In the laboratory, CdTe (ceramic) shows a Knoop hardness of 40 kgf/mm².